Experimental results

Experiments find that YBa2Cu3O7 (film, 1500 nm film, slightly oxygen deficient) has a superconducting temperature of 89.7 K.
Experiments find that W3P (body-centered tetragonal) has a superconducting temperature of 2.26 K.
Experiments find that GeZr3 (tP32 (Ti3P type)) has a superconducting temperature of 0.4 K.
Experiment gives Al (film, approximate, 4.2 nm thick film deposited on liquid-nitrogen-cooled substrate) a superconducting temperature of 2.7 K.
Experiment gives Tl2Sr2CaCu2O8 (approximate, ideal formula) a superconducting temperature of 44 K.
Experiments find that Ir has a superconducting temperature of 0.13 K.
Experiment gives Y0.6Pr0.4Ba2Cu3O7 (oxygen content 7-delta) a superconducting temperature of 45.3 K.
Experiment gives ZrRe2 (P63/mmc, MgZn2 type) a superconducting temperature of 6 K.
Experiments find that YBa2Cu3O6.55 (transition midpoint) has a superconducting temperature of 40 K.
Experiment gives MoTc (approximate value) a superconducting temperature of 14 K.
Experiments find that Ba2Bi3 has a superconducting temperature of 4.4 K.
Experiment gives YRh4B4 (I4/mmm, body-centred tetragonal (I4/mmm), high-pressure synthesised, approximate) a superconducting temperature of 10 K.
Experiments find that Sn0.6Mo3S4 (upper end of transition, lower end 12.85 K; sample II) has a superconducting temperature of 13.05 K.
Experiments find that La0.7Cu0.3 (amorphous, liquid quenched) has a superconducting temperature of 3.5 K.
Experiments find that LuRh1.2Sn4 has a superconducting temperature of 4.1 K.
Experiments find that RuSr2Gd1.5Ce0.5Cu2O10 (I4/mmm, polycrystal, Ru-1222, zero resistance; oxygen-deficient, O10-delta; SrRuO3 impurity present) has a superconducting temperature of 30 K.
Experiment gives Ti (film, thin films) a superconducting temperature of 1.3 K.
Experiment gives FeSe (PbO-type, onset) a superconducting temperature of 8.5 K.
Experiments find that NbOs2 (I-43m, A12) has a superconducting temperature of 2.52 K.
Experiments find that Pb (bulk) has a superconducting temperature of 7.19 K.
Experiments find that Y11.055Mo22.445Nb33.5Hf11Zr11Ti11 (Im-3m, bcc, arc-melted, nominal composition) has a superconducting temperature of 4.7 K.
Experiment gives (Mo0.60Ru0.40)78B22 (amorphous) a superconducting temperature of 4.7 K.
Experiment gives PbTl0.27 a superconducting temperature of 6.43 K.
Experiment gives Nb3Ge (Pm-3n, A15) a superconducting temperature of 23.1 K.